LuMo6S8 has a bandgap of 0 eV. It is a metal. With a bandgap of 1.65 eV, EuS is a semiconductor. The bandgap in Tl2Au4S3 amounts to 1.63 eV. Going from Sc2S3 to Cu2MgSiS4, the bandgap rises from 2.8 eV to 3.2 eV. Ag3SI (β) and InS have bandgaps of 1.11 and 1.9 eV, respectively. KBa2SnS4Cl has a 2.3 eV bandgap. CdS (wurtzite) is a semiconductor with a bandgap of 2.42 eV. The bandgap in K2CdSnS4 amounts to 2.2 eV.